Laboratory data

[measured] AlAs (with Al0.37Ga0.63As): size of the valence band offset = 0.34 eV
[measured] AlAs (amorphous Ge deposited on AlAs(110), with Ge): size of the valence band offset = 0.95 eV
[measured] InP (with In0.53Ga0.47As, 298 K): size of the valence band offset = 0.37 eV
[measured] Si (superclean thermal oxide about 2 nm, annealed in N2 at 800 C for 60 min, with SiO2): size of the valence band offset = 5.1 eV
[measured] HfO2 (film, ALD oxide, strained InGaAs on GaAs, with In0.15Ga0.85As, In0.15Ga0.85As's edge is higher): size of the valence band offset = 2.67 eV
[measured] HgTe (with ZnTe): size of the valence band offset = 0.25 eV
[measured] AlSb (superlattice, with GaSb): size of the valence band offset = 0.4 eV
[measured] Si3N4 (amorphous, film, with Si, Si's edge is higher): size of the valence band offset = 1.5 eV
[measured] Al0.2Ga0.8As (with Al0.5Ga0.5As, 298 K): size of the valence band offset = 0.117 eV
[measured] InN (film, InN grown on GaN, c-plane sapphire, with GaN, InN's edge is higher): size of the valence band offset = 0.93 eV
[measured] TiO2 (anatase, with SrTiO3, TiO2's edge is higher): size of the valence band offset = 0.2 eV
[measured] ZnSe ((110) face, ZnSe grown epitaxially on Ge, with Ge, Ge's edge is higher): size of the valence band offset = 1.3 eV